Reported measurements

## GaP (p-type, with Au)
Experimental results
Schottky barrier for holes: 0.96 eV

## Si (with Ni, 300 K)
Experimental results
Schottky barrier for holes: 0.51 eV

## SiC (P63mc, (0001) face, 4H, p-type, contact annealed at 500 C, ideality factor 1.08, with Ti0.58W0.42)
Experimental results
Schottky barrier for holes: 1.91 eV

## Si (p-type, with PtSi)
Experimental results
Schottky barrier for holes: 0.22 eV

## Zn3P2 (approximate, Schottky diode, with Mg)
Experimental results
Schottky barrier for holes: 0.8 eV

## Si ((100) face, p-type, (100) silicide, 7-fold coordinated interface, with NiSi2)
Experimental results
Schottky barrier for holes: 0.45 eV

## C (Fd-3m, film, (100) face, diamond, B-doped about 1e17 cm-3, with Cu, 298 to 973 K)
Experimental results
Schottky barrier for holes: 1.5 eV

## Al0.48In0.52As (p-type, anomalously enhanced barrier, with Al)
Experimental results
Schottky barrier for holes: 0.905 eV

## C (Fd-3m, diamond, hydrogen-terminated surface, with Pd)
Experimental results
Schottky barrier for holes: -0.27 eV

## GaN (p-type; sputtered Ti-Si-C film annealed at 1073 K to form Ti3SiC2, with Ti3SiC2)
Experimental results
Schottky barrier for holes: 0.7 eV

## InP (p-type, with Pd)
Experimental results
Schottky barrier for holes: 0.81 eV

## Si ((001) face, p-type, non-uniform junction, with PtSi)
Experimental results
Schottky barrier for holes: 0.216 eV